Values from experiment

When Rh0.286Se0.714 (Pa-3, pyrite (C2)) is measured, the unit cell is a = 5.985 Å.
Researchers measured PdH0.008 (α, α-phase at maximal H content, 297 K) and found that its unit cell is a = 3.894 Å.
Researchers measured Cs2O2 (orthorhombic) and found that its unit cell is a = 4.32 Å, b = 7.517 Å, c = 6.43 Å.
When DyInAu (P-62m, powder, Fe2P type) is measured, the unit cell is a = 7.67 Å.
When CsCl (Fm-3m, β, rock-salt, 773 K) is measured, the unit cell is a = 7.09 Å.
When BiMgNi (F-43m, MgAgAs type) is measured, the unit cell is a = 6.162 Å.
When Nd0.33NbO3 (orthorhombic perovskite) is measured, the unit cell is a = 3.9 Å, b = 3.91 Å, c = 7.76 Å.
When HfMoSi (NiTiSi type) is measured, the unit cell is a = 6.932 Å, b = 3.505 Å, c = 8.196 Å.
When Co2P (C23) is measured, the unit cell is a = 5.63 Å, b = 3.52 Å, c = 6.6 Å.
Researchers measured SmNi2B2C (I4/mmm, 298 K) and found that its unit cell is a = 3.62 Å.
When CoMnSb (F-43m, MgAgAs type) is measured, the unit cell is a = 5.9 Å.
Researchers measured Nb5Si3 (P63/mcm, γ, Mn5Si3 type (D88)) and found that its unit cell is a = 7.536 Å, c = 5.248 Å.
Researchers measured Na2Al2Si3O10(H2O)2 (tetranatrolite, natural, minor Ca and K) and found that its unit cell is a = 13.098 Å, c = 6.635 Å.
When UAl0.4Ni4.6 (F-43m, UNi5 type (AuBe5 type), cubic) is measured, the unit cell is a = 6.793 Å.
When Mo2C (hexagonal, slightly C-poor, Mo2C0.97; average of several fragments) is measured, the unit cell is a = 3.01 Å, c = 4.727 Å.
When Cu(UO2)2(SO4)2(OH)2(H2O)8 (johannite) is measured, the unit cell is a = 8.903 Å, b = 9.499 Å, c = 6.812 Å.
Researchers measured Ca4Al2(SO4)(OH)12(H2O)6 (monosulfate, hexagonal) and found that its unit cell is a = 5.76 Å, c = 26.79 Å.
When SmPd3S4 (Pm-3n, powder, NaPt3O4 type) is measured, the unit cell is a = 6.669 Å.
When BaZnSnS4 (orthorhombic) is measured, the unit cell is a = 21.964 Å, b = 21.504 Å, c = 12.701 Å.
When LuAlO3 (orthorhombic perovskite) is measured, the unit cell is c = 7.3 Å.
Researchers measured Na1.34Zr0.66P2O7 and found that its unit cell is a = 6.867 Å, b = 12.345 Å, c = 27.527 Å.
Researchers measured VTe (NiAs type) and found that its unit cell is a = 3.942 Å, c = 6.126 Å.
When YMn2O5 is measured, the unit cell is a = 7.27 Å, b = 8.45 Å, c = 5.66 Å.
Researchers measured Sm2WO6 (monoclinic) and found that its unit cell is a = 5.473 Å, b = 11.3 Å.
Researchers measured NbC0.98 (Fm-3m, B1 (NaCl type)) and found that its unit cell is a = 4.469 Å.
Researchers measured Th3Sb4 (I-43d, D7_3) and found that its unit cell is a = 9.384 Å.
Researchers measured SmMnO3 (orthorhombic) and found that its unit cell is a = 5.358 Å.
When Cu2GeSe3 (monoclinic) is measured, the unit cell is a = 6.738 Å, b = 11.82 Å, c = 6.75 Å.
When NiCO3 (R-3c, calcite type) is measured, the unit cell is a = 4.608 Å, c = 14.805 Å.
Researchers measured AuCd (β' (B19)) and found that its unit cell is a = 4.76 Å, b = 3.15 Å, c = 4.86 Å.
Researchers measured Nb4AlC3 (P63/mmc) and found that its unit cell is a = 3.13 Å, c = 24.12 Å.
When Na2B8O13 is measured, the unit cell is a = 6.507 Å, b = 17.796 Å, c = 8.377 Å.